Laboratory data

When Ni (99% purity, annealed) is measured, the Curie temperature is 358 °C. When Nd2Fe17H2.4 (R-3m, polycrystal, Th2Zn17 type) is measured, the Curie temperature is 175 °C. When CrO2 (P42/mnm, rutile) is measured, the Curie temperature is 124 °C. Researchers measured NdFe11TiN (ThMn12 type) and found that its Curie temperature is 467 °C.